Task: give the experimental result for BaTl0.5Ta0.5O3 ((NH4)3FeF6 type).
Answer: unit cell a = 8.42 Å

Task: give the experimental result for PbSnS2 (teallite).
Answer: unit cell a = 4.258 Å, b = 11.447 Å, c = 4.103 Å

Task: give the experimental result for Os (hP2).
Answer: unit cell a = 2.74 Å

Q: What unit cell has been measured for Nb3Au (Im-3m, A2)?
A: a = 3.29 Å.

Q: What unit cell has been measured for Mn3Zn0.96N (R-3, polycrystal, M_NTE antiferromagnetic, trigonal, magnetic cell, sqrt3 x cubic a, 160 K)?
A: c = 6.775 Å.

Task: give the experimental result for Ti3Bi (tetragonal).
Answer: unit cell a = 6.02 Å, c = 8.204 Å

Q: What unit cell has been measured for PuSe1.8 (P4/nmm, tetragonal, Fe2As type)?
A: a = 4.09 Å, c = 8.36 Å.

Task: give the experimental result for KAlSi3O8 (microcline).
Answer: unit cell a = 8.53 Å, b = 12.95 Å, c = 7.19 Å